Measured properties

- AgP2 (298 K): formation enthalpy (experimental) -10.7 kcal/mol
- PtBr3 (298 K): formation enthalpy (experimental) -28.9 kcal/mol
- KCl (NaCl type, 298 K): formation enthalpy (experimental) -104.37 kcal/mol
- Na3VO4 (298 K): formation enthalpy (experimental) -420.2 kcal/mol
- MgHg4: formation enthalpy (experimental) -17.3 kcal/mol
- SbCu3 (298 K): formation enthalpy (experimental) -2.5 kcal/mol
- B2S3 (crystalline, 298.15 K): formation enthalpy (experimental) -60.4 kcal/mol
- Cr7C3 (298 K): formation enthalpy (experimental) -48.8 kcal/mol
- Co2P (298 K): formation enthalpy (experimental) -45 kcal/mol
- BeSO4 (298 K): formation enthalpy (experimental) -281 kcal/mol
- TmI3 (298 K): formation enthalpy (experimental) -137.8 kcal/mol
- Cs2O (anti-CdCl2 type, 298 K): formation enthalpy (experimental) -82 kcal/mol
- SrF2 (298 K): formation enthalpy (experimental) -289 kcal/mol
- CsBr (298 K): formation enthalpy (experimental) -97.7 kcal/mol
- MgCl2(H2O)2 (298 K): formation enthalpy (experimental) -305.86 kcal/mol
- Na3AlF6 (II): formation enthalpy (experimental) -759.6 kcal/mol